- Ho3Al2 (P42/mnm, Zr3Al2 type): unit cell (lab-measured) a = 8.18 Å, c = 7.53 Å
- AgI (P63mc, β, wurtzite, 298 K): unit cell (lab-measured) a = 4.59 Å